Experimental results

compound	density (lab-measured) [g/cm³]
Na2C2 (I41/acd, tetragonal)	1.6
AlB12 (α, theoretical density)	2.6
CaFeSiO4 (Pnma, olivine, 298 K)	3.6
GeTe (298 K)	6.2
Li2CrO4(H2O)2 (orthorhombic, from specific gravity)	2.1
Fe3Si (Fm-3m, DO3)	7.2
Nd5Fe18B18 (Pccn, NdFe4B4 type, X-ray density from lattice constants)	7.2
Na4Si4Se10 (orthorhombic, calculated from lattice parameters)	3.4
GaSb (cubic, 298 K)	5.6
WCl6 (hexagonal)	3.5
EuSe (Fm-3m, rock salt)	6.4
CrSi (P213, B20)	5.2
Al2O3 (monocrystal fibre)	4
HgIn2S4 (Fd-3m, spinel)	5.8
AlN (theoretical full density)	3.3
ZnO (P63mc, zincite, from specific gravity)	5.7